Experiment gives Si (steady state intrinsic diffusion, for B) an activation energy of diffusion of 3.5 eV.
Experiments find that ZnFe2O4 (Fd-3m, spinel, 59Fe tracer, for Fe) has an activation energy of diffusion of 3.56 eV.
Experiments find that AgCl (for Na, 453 to 573 K) has an activation energy of diffusion of 1.19 eV.
Experiment gives Si (intrinsic, for Al) an activation energy of diffusion of 3 eV.
Experiment gives Fe75Si25 (Fm-3m, DO3, for Ge) an activation energy of diffusion of 3.25 eV.
Experiment gives Si (intrinsic doping, inert ambient, for As, 1223 to 1423 K) an activation energy of diffusion of 4.11 eV.
Experiments find that Si (interstitial Fe+, intrinsic Si, for Fe, 273 to 1343 K) has an activation energy of diffusion of 0.66 eV.
Experiment gives LiNbO3 (effective, proton exchange in benzoic acid, for H, along c) an activation energy of diffusion of 0.954 eV.
Experiments find that Si (interstitial oxygen, best fit to dichroism and mass transport data, for O, 603 to 1523 K) has an activation energy of diffusion of 2.53 eV.
Experiments find that BaZrO3 (perovskite, Y-doped, proton conduction, for H) has an activation energy of diffusion of 0.43 eV.
Experiments find that CoO (self-diffusion, oxygen pressure 0.21 atm, for Co) has an activation energy of diffusion of 1.6392 eV.
Experiment gives InP (from diffusion depth squared over time, undoped host, for Zn) an activation energy of diffusion of 1.4 eV.
Experiment gives Ge (for Li, 773 to 1073 K) an activation energy of diffusion of 0.57 eV.
Experiment gives Nb (α, at 0.1 D/Nb, for D, 273 to 473 K) an activation energy of diffusion of 0.16 eV.
Experiments find that Lu (hcp, H migration in alpha-phase LuHc, c = 0.18-0.25, from short-range-order relaxation, for H, 160 to 190 K) has an activation energy of diffusion of 0.45 eV.
Experiments find that Fe (Im-3m, bcc, for C) has an activation energy of diffusion of 0.87162 eV.